- SiO2 (298 K): formation enthalpy (measured) -217.5 kcal/mol
- MnSO4 (291 K): formation enthalpy (measured) -251.2 kcal/mol
- Ca2P2O7 (308 K): formation enthalpy (measured) -797 kcal/mol
- CaS (oldhamite): formation enthalpy (measured) -115.3 kcal/mol
- LiBH4 (298 K): formation enthalpy (measured) -45.6 kcal/mol
- CdBr2(NH3)1 (298 K): formation enthalpy (measured) -103.3 kcal/mol
- GeO2 (hexagonal, α-quartz type, 298 K): formation enthalpy (measured) -132.3 kcal/mol
- Ca(ClO4)2: formation enthalpy (measured) -175.56 kcal/mol
- SiC: formation enthalpy (measured) -15.2 kcal/mol
- CoP (298 K): formation enthalpy (measured) -34 kcal/mol
- ZnO (zincite, 298 K): formation enthalpy (measured) -83.7 kcal/mol
- MgO: formation enthalpy (measured) -145.5 kcal/mol